Reported measurements

compound, source, Curie temperature [K]
"Dy0.93Y0.07 (P63/mmc, polycrystal, hexagonal, approximate, spiral antiferromagnetic to ferromagnetic, zero field)", lab-measured, 56
"SrAl1.6Fe10.4O19 (polycrystal, M-type)", lab-measured, 650